Values from experiment

When Cu is measured, the work function is 4.7 eV.
Researchers measured Ni (Fm-3m, (110) face, fcc) and found that its work function is 5 eV.
Researchers measured LaB6 (effective, with Richardson constant 29 A/cm2/K2) and found that its work function is 2.7 eV.
Researchers measured Fe2O3 (average for clean surface) and found that its work function is 5.4 eV.
Researchers measured W ((229) face) and found that its work function is 4.3 eV.
Researchers measured TiN and found that its work function is 4.7 eV.
Researchers measured ZrC (Richardson work function, 1400 to 1800 K) and found that its work function is 3.8 eV.
When Fe (polycrystal) is measured, the work function is 4.5 eV.
When Ni (film, evaporated, ordered state) is measured, the work function is 5 eV.
When Cu (polycrystal, 1100 to 1300 K) is measured, the work function is 4.4 eV.
Researchers measured Rb (polycrystal, 298 K) and found that its work function is 2.3 eV.
When Mo (Im-3m, (100) face, bcc) is measured, the work function is 4.3 eV.
Researchers measured W ((110) face) and found that its work function is 5.2 eV.
When Cs3Sb (film, photocathode, from temperature dependence of emission) is measured, the work function is 1.2 eV.
Researchers measured Yb2O3 (effective work function, 1600 K) and found that its work function is 3.3 eV.
When K (bcc) is measured, the work function is 2.2 eV.
Researchers measured Ni ((110) face) and found that its work function is 5 eV.
Researchers measured Pt (polycrystal, fcc) and found that its work function is 5.7 eV.
Researchers measured W ((111) face) and found that its work function is 4.4 eV.
Researchers measured W ((116) face, from Richardson plot) and found that its work function is 4.3 eV.
Researchers measured WSi2 (film, silicide layer in test diode structures) and found that its work function is 4.8 eV.
Researchers measured ZnO (film, bare layer without interlayer) and found that its work function is 4.4 eV.
Researchers measured HfB2 and found that its work function is 3.8 eV.
Researchers measured C and found that its work function is 4.3 eV.